[measured] BaFe18O27 (W-type): Curie temperature = 455 °C
[measured] Fe0.938Si0.062 (3.2 wt% Si, grain-oriented alloy): Curie temperature = 745 °C
[measured] Sm2Fe17N2.9: Curie temperature = 473 °C
[measured] Y1.2Gd1.8Fe5O12 (Ia-3d, garnet): Curie temperature = 290 °C
[measured] CrO2 (P42/mnm, powder, rutile, particles heated in reducing nitrogen-methanol vapour at 200 C, raised above normal value): Curie temperature = 130.4 °C
[measured] Fe2O3 (maghemite, mineral sample, DTA peak): Curie temperature = 640 °C
[measured] Ni0.7795Fe0.1489Cu0.0468Mo0.0248: Curie temperature = 400 °C
[measured] Fe: Curie temperature = 780 °C
[measured] NiMn0.02Fe1.8Al0.2O4 (polycrystal): Curie temperature = 500 °C
[measured] Gd2Co17 (P63/mmc, Th2Ni17 type, main phase of as-cast RCo7 alloy): Curie temperature = 928 °C
[measured] CoFe2O4 (grown from melt): Curie temperature = 505 °C
[measured] Ba0.75Ca0.25Fe10.8Zn0.6Ti0.6O19 (powder, magnetoplumbite): Curie temperature = 263 °C
[measured] Fe (powder, pressed carbonyl iron powder): Curie temperature = 770 °C
[measured] Dy2Fe17N2.8: Curie temperature = 452 °C
[measured] Mn53Al45C2 (P4/mmm, τ, L1_0, melt-spun and annealed ribbon): Curie temperature = 258 °C
[measured] Li0.37Zn0.2Ni0.06Fe2.37O4 (ceramic, spinel): Curie temperature = 543 °C
[measured] SrFe18O27 (P63/mmc, W-type hexaferrite): Curie temperature = 525 °C
[measured] BaFe11.2Co0.4Zr0.4O19 (powder, M-type hexaferrite, treated at 1070 C): Curie temperature = 347 °C
[measured] Y2.1Ca0.9Fe4.15V0.45In0.4O12 (Ia-3d, ceramic, garnet): Curie temperature = 200 °C
[measured] Fe0.764Al0.236 (nominal 13% Al by weight): Curie temperature = 400 °C
[measured] NiCr2O4: Curie temperature = -195 °C
[measured] Mn0.79Zn0.21Fe2O4 (ceramic): Curie temperature = 210 °C
[measured] Fe (technical-purity iron): Curie temperature = 770 °C
[measured] Cu0.4Fe2.6O4 (spinel): Curie temperature = 550 °C